[experimental] GaP (film, at 550 nm, evaporated layer): refractive index = 3.4
[experimental] As10.7Ge32.9S56.4 (amorphous, film, at 632.8 nm, unexposed film): refractive index = 2.3
[experimental] Ca3(SiO3OH)2(H2O)2 (at 589 nm, afwillite, least principal value): refractive index = 1.6
[experimental] NH4H2PO4 (at 577.9 nm, tetragonal, along c, 298 K): refractive index = 1.5
[experimental] PbSO4 (Pnma, at 589 nm, anglesite, mean of principal indices): refractive index = 1.9
[experimental] Al2O3 (R-3c, at 589 nm, corundum, ruby (Cr-doped)): refractive index = 1.8
[experimental] ZnS (film, infrared, approximate): refractive index = 2.2
[experimental] Y3Al5O12 (garnet, Ce-doped): refractive index = 1.8
[experimental] Ge4Sb2Te7 (film, at 405 nm, crystalline, 298 K): refractive index = 2
[experimental] Na2Ca2(Al2Si3O10)3(H2O)8 (at 589 nm, mesolite, approximate, middle principal value): refractive index = 1.5
[experimental] Gd2O3 (film, at 550 nm, indicative, varies with preparation): refractive index = 1.9
[experimental] SiO2 (amorphous, film, CVD from SiCl2H2 and N2O at 900 C, contains Cl): refractive index = 1.5
[experimental] KI (at 508.5 nm, 296 K): refractive index = 1.7
[experimental] NaAl(SO4)2(H2O)11 (C2/c, at 589 nm, mendozite, greatest principal value): refractive index = 1.5
[experimental] LiB3O5 (middle principal value): refractive index = 1.6
[experimental] LiLa(MoO4)2 (I41/a, approximate, 2% Nd-doped laser crystal, listed for 1.06 um emission): refractive index = 2